Band gap
- Na₂BaSnS₄: 3.27 eV
- lutetium(III) sulfide: 3.18 eV